Laboratory data

| compound | unit cell, experimental |
|---|---|
| LaSr(CO3)2(OH)(H2O) (ancylite-(La), natural mineral, part Ce for La) | a = 5.072 Å, b = 8.589 Å, c = 7.276 Å |
| Mg1.0133Fe1.98V0.0067O4 (Fd-3m, ceramic, spinel, quenched from 900 C) | a = 8.38 Å |
| Ba2Ge2Te5 (orthorhombic) | b = 9.171 Å |
| TiOF2 (Pm-3m, ReO3 type) | a = 3.81 Å |
| ZrH1.65 (Fm-3m, CaF2 type) | a = 4.785 Å |
| CdGeAs2 | a = 5.943 Å |
| LaRhO3 (perovskite, cubic or pseudocubic cell) | a = 3.94 Å |
| Pu (ε, bcc) | a = 3.636 Å |
| Sm1.133Fe4B4 (rare-earth sublattice subcell of composite structure, 298 K) | c = 3.44 Å |
| Al66Ti25Cr6Fe3 (Pm-3m, polycrystal, L1_2) | a = 3.952 Å |
| LiTa3O8 (H (high-temperature)) | a = 16.718 Å, c = 8.931 Å |
| Mg(NH3)6Cl2 (J1_1 type) | a = 10.18 Å |
| Al72.5Mn17.4Si10.1 (α, 1/1 cubic approximant) | a = 12.68 Å |
| (La0.95Eu0.05)2O2SO4 (powder, monoclinic) | a = 14.273 Å, b = 4.263 Å, c = 8.343 Å |
| PtMn3 (Pm-3m, L1_2) | a = 3.836 Å |
| Mg (P63/mmc, minor phase in as-cast Mg24Ni10Cu2 alloy) | a = 3.212 Å, c = 5.215 Å |